Measured properties

BaF2 (rounded value) by measurement -> refractive index 1.5
Mn2AsO4(OH) (P21/c, at 589 nm, sarkinite, greatest principal value) by measurement -> refractive index 1.809
MnSO4(H2O)5 (P-1, at 589 nm, jokokuite, least principal value) by measurement -> refractive index 1.498
Mn2P2O7 (at 589 nm, greatest principal value) by measurement -> refractive index 1.71
NaCaB5O9(H2O)5 (at 589 nm, probertite, single listed value) by measurement -> refractive index 1.52
Rb2Cu(SO4)2(H2O)6 (at 589 nm, least principal value) by measurement -> refractive index 1.4886
TiO2 (P42/mnm, at 1000 nm, rutile, along c) by measurement -> refractive index 2.748
Y3Al5O12 (at 1000 nm, garnet, doped with 1 at% Nd) by measurement -> refractive index 1.82
BaCl2(H2O)2 (at 589 nm, middle principal value, 298 K) by measurement -> refractive index 1.642
CaCO3 (powder, mean index) by measurement -> refractive index 1.59
GaAs (at 1060 nm) by measurement -> refractive index 3.6
CaU2V12O37(H2O)20 (at 589 nm, rauvite) by measurement -> refractive index 1.88
Na2Ca2Al6Si9O30(H2O)8 (at 589 nm, mesolite) by measurement -> refractive index 1.505
HfSe2 by measurement -> refractive index 2.84
KAlSiO4 (at 589 nm, kalsilite, hexagonal, least principal value) by measurement -> refractive index 1.539
CdTe (at 1550 nm) by measurement -> refractive index 2.74
MnTiO3 (at 589 nm, trigonal, along c) by measurement -> refractive index 2.2
CsI (at 26630 nm, 297 K) by measurement -> refractive index 1.7157
SiO2 (amorphous, visible light, exact wavelength for index not clear) by measurement -> refractive index 1.458
KH2PO4 (at 1060 nm, along c, 293 K) by measurement -> refractive index 1.46
Zn(OH)2 (at 589 nm, least principal value) by measurement -> refractive index 1.5705
ZnMn2O4 (I41/amd, at 589 nm, hetaerolite, along c) by measurement -> refractive index 2.14
B2O3 (at 589 nm, along c) by measurement -> refractive index 1.615
BaAl3H(AsO4)2(OH)6 (at 589 nm, weilerite) by measurement -> refractive index 1.645
Na0.02Ca0.98Al1.98Si2.02O8 (at 589 nm, plagioclase, natural, unheated, greatest principal value) by measurement -> refractive index 1.5885
NaBeCaSi2O6F (at 589 nm, leucophane, greatest principal value) by measurement -> refractive index 1.594
GaAs (polycrystal, at 1030 nm, Se- or Te-doped, n~1e18 cm-3, 300 K) by measurement -> refractive index 3.47
Ca3(VO4)2 (R3c, at 579.07 nm, II, trigonal, in the basal plane, 295 K) by measurement -> refractive index 1.894
(UO2)6(SO4)(OH)10(H2O)12 (at 589 nm, uranopilite, average of numerous measurements, middle principal value) by measurement -> refractive index 1.625
LiInSe2 (at 1000 nm, as-grown crystal, n_Y, middle principal value) by measurement -> refractive index 2.339
NaKMnSi4O10 (P-1, manaksite, white light, middle principal value) by measurement -> refractive index 1.551
CaSO4(H2O)0.5 (at 589 nm, α-hemihydrate, greatest principal value) by measurement -> refractive index 1.584